Laboratory data

[measured] La0.8Ca0.2Cr0.78Co0.1Fe0.12O3 (powder, orthorhombic perovskite): unit cell = a = 5.514 Å, b = 7.757 Å, c = 5.478 Å
[measured] Y3Al5O12 (Ia-3d, garnet, Nd-doped, laser-irradiated): unit cell = a = 12.003 Å